Reported measurements

By experiment, one obtains for GaAs (after 500 C 1 h vacuum anneal, thin interfacial AlAs, with Al) a Schottky barrier for electrons of 0.82 eV.
By experiment, one obtains for SiC (P63mc, (0001) face, 4H, annealed at 400 C, with Ti) a Schottky barrier for electrons of 1.2 eV.